Values from experiment

- ErNi7.9B2: unit cell (measured) a = 16.62 Å, b = 9.52 Å, c = 10.68 Å
- PdPS (PdPS type, 298 K): unit cell (measured) a = 13.305 Å
- SiC (4H, 300 K): unit cell (measured) a = 3.07 Å
- MgNiSb (F-43m, MgAgAs type): unit cell (measured) a = 6.048 Å
- MgAl0.5Mn1.5O4 (spinel): unit cell (measured) a = 8.28 Å
- NiAs2 (rammelsbergite): unit cell (measured) a = 3.53 Å, b = 4.78 Å
- Cu2MnGeSe4 (orthorhombic): unit cell (measured) b = 6.854 Å
- AgTl2Fe(CN)6 (face-centred cubic): unit cell (measured) a = 10.56 Å
- Mn3N2 (I4/mmm, powder): unit cell (measured) a = 2.977 Å, c = 12.265 Å
- Pb3U8O27(H2O)5 (curite): unit cell (measured) a = 12.58 Å, b = 13.03 Å, c = 8.4 Å
- AlPS4 (β, orthorhombic): unit cell (measured) a = 5.66 Å
- Ca(VO)Si4O10(H2O)4 (pentagonite): unit cell (measured) a = 10.298 Å, b = 13.99 Å, c = 8.891 Å
- SiAl4O2N4 (15R): unit cell (measured) a = 3.014 Å, c = 41.73 Å
- MgNH4P3O9: unit cell (measured) a = 7.22 Å, b = 12.04 Å, c = 9.33 Å
- Li2Ge7O15 (paraelectric orthorhombic, above Tc): unit cell (measured) a = 7.406 Å, b = 16.696 Å, c = 9.61 Å
- TiS1.3Se0.7 (P-3m1, CdI2 type): unit cell (measured) a = 3.443 Å, c = 5.818 Å
- Ge38Sb8I8 (Pm-3n, type I clathrate): unit cell (measured) a = 10.889 Å
- NaNiSO4F(H2O)2 (monoclinic): unit cell (measured) a = 5.701 Å, b = 7.276 Å, c = 7.156 Å
- ScCl3 (hexagonal): unit cell (measured) a = 6.38 Å, c = 17.79 Å
- YBa2Cu3O6.45 (orthorhombic): unit cell (measured) a = 3.829 Å, b = 3.875 Å, c = 11.71 Å
- PbZrO3 (powder, orthorhombic perovskite, 298 K): unit cell (measured) a = 5.88 Å, b = 11.77 Å, c = 8.22 Å
- (NH4)2Fe2(SO4)3 (P213, langbeinite): unit cell (measured) a = 10.068 Å
- ZrNi2 (Fd-3m, C15): unit cell (measured) a = 6.902 Å
- SbSI (orthorhombic, paraelectric, Pnam setting): unit cell (measured) a = 8.522 Å, b = 10.13 Å, c = 4.088 Å
- Fe6Ge4Li (monoclinic): unit cell (measured) a = 8.739 Å, b = 5.045 Å, c = 7.17 Å
- BaTlP3O9(H2O)1 (I): unit cell (measured) a = 11.76 Å, b = 12.33 Å, c = 7.537 Å
- AgReO4 (I41/a, scheelite type): unit cell (measured) a = 5.35 Å
- Mn5(OH)4(AsO4)2 (arsenoclasite): unit cell (measured) c = 5.79 Å
- ThPd3 (P63/mmc, powder, D0_24 (TiNi3 type), annealed powder): unit cell (measured) a = 5.856 Å, c = 9.826 Å
- Ba1.5V2(PO4)3 (powder, langbeinite): unit cell (measured) a = 9.884 Å
- PbSe: unit cell (measured) a = 6.14 Å
- La2Si3O3N4 (P-421m): unit cell (measured) a = 7.89 Å, c = 5.11 Å